Ir3Y has a band gap of 0 eV. It is a metal.

Y2GdSbO7 has a band gap of 2.44 eV.

BiYWO6 possesses a band gap of approximately 2.71 eV.

Y2C3 is a metal (Eg = 0 eV).